By experiment, one obtains for Zr2.25P3O12 (powder, NASICON (NZP) type) a unit cell of a = 8.8 Å, c = 23 Å.

Measurements on Mg(NH3)6Br2 (J1_1 (K2PtCl6 type)) yield a unit cell of a = 10.49 Å.

Measurements on NaNdSe2 (R-3m, α-NaFeO2 type, hexagonal axes) yield a unit cell of a = 4.25 Å, c = 20.82 Å.

Measurements on Ca2SiO4(H2O) (hillebrandite) yield a unit cell of b = 7.26 Å, c = 11.85 Å.

By experiment, one obtains for WO3 (β, triclinic, 298 K) a unit cell of a = 7.309 Å, b = 7.522 Å, c = 7.678 Å.

Measurements on Ti4Pb (P63/mmc, D0_19) yield a unit cell of a = 5.962 Å, c = 4.814 Å.

By experiment, one obtains for Ca4Al2O7(H2O)19 (α1 polytype) a unit cell of a = 5.77 Å, c = 64.08 Å.

Measurements on CdSe (P63mc, wurtzite) yield a unit cell of a = 4.3 Å, c = 7.007 Å.

Measurements on Ca10(PO4)6Cl2 (monoclinic chlorapatite, P21/a setting) yield a unit cell of a = 19.21 Å, b = 6.785 Å, c = 9.605 Å.

Measurements on CuS2 (Pa-3, cubic, synthesised at high pressure) yield a unit cell of a = 5.79 Å.

By experiment, one obtains for YBa2Cu3O7 (film, top layer, PLD on SrTiO3 at 861 C, cation disorder) a unit cell of c = 11.714 Å.

By experiment, one obtains for Na3K6(H2O)21Si27Al9O72 (P6/mmm, powder, Linde Type L (LTL zeolite), synthetic, hydrated) a unit cell of a = 18.4 Å, c = 7.52 Å.